Measured properties

Measurements on RbH2AsO4 (I-42d, KDP structure, along a) yield a Vickers hardness of 119.5 kgf/mm².
Measurements on Ti0.571N0.429 (film, as deposited, 2.7 um coating, compressive stress 1.25 GPa) yield a Vickers hardness of 4900 kgf/mm².
By experiment, one obtains for TiN (film, fcc) a Vickers hardness of 2400 kgf/mm².
By experiment, one obtains for UB2 a Vickers hardness of 1400 kgf/mm².